{"formula": "MgB2 (P6/mmm, isotopically pure 10B)", "source": "lab-measured", "superconducting temperature [K]": 40.2}
{"formula": "Pr0.88LaCe0.12CuO4 (electron-doped, oxygen-deficient (O4-y))", "source": "lab-measured", "superconducting temperature [K]": 24}
{"formula": "Mo0.77N0.23 (film, γ-Mo2N cubic, thick sputtered film on (100) MgO)", "source": "lab-measured", "superconducting temperature [K]": 6.6}
{"formula": "Ir1.15Nb0.85 (oP12 (IrTa type))", "source": "lab-measured", "superconducting temperature [K]": 4.6}
{"formula": "Rb0.24WO3 (hexagonal tungsten bronze, approximate value)", "source": "lab-measured", "superconducting temperature [K]": 1}
{"formula": "Pb4Pt (tetragonal, related to C16)", "source": "lab-measured", "superconducting temperature [K]": 2.8}
{"formula": "SmFe0.9Co0.1AsO", "source": "lab-measured", "superconducting temperature [K]": 17}
{"formula": "Hg (solid, isotopically varied, average atomic mass 203.4 u)", "source": "lab-measured", "superconducting temperature [K]": 4.146}